Values from experiment

composition	core-level binding energy (measured) [eV]
Ho (4s, multiplet split, for Ho)	432.4
SmF3 (3d5/2, relative to vacuum level, for Sm)	1091.6
NaBr (3s, for Br)	255.9
Mn2O3 (powder, Mn 2p, main Mn3+ component from peak deconvolution, for Mn)	642
Cu2ZnSnS4 (film, 2p3/2, for Cu)	932.6
ZnS (2p1/2, for S)	162.8
Ti (3s, for Ti)	59
PtBi (hexagonal, 4f7/2, equilibrated at open circuit, 90 deg takeoff, for Bi)	157.4
Pt (5p3/2, for Pt)	51
PbS (Fm-3m, galena, S 2p, untreated surface, for S)	160.9
SiO2 (amorphous, film, 2p, as-received oxide film on Si, for Si)	103.9
NaAlSi3O8 (albite, 2p, for Al)	74.34